Values from experiment

compound, source, band gap [eV]
"Cu2S (film, γ, indirect, transmission and reflection, 300 K)", experimental, 1.2
"Te (trigonal, from electrical and optical measurements)", experimental, 0.3
Al2O3 (approximate), experimental, 8.8
"In0.05Ga0.95N (film, Mg-doped (10% Mg in target), RF sputtered at 400 C)", experimental, 2.9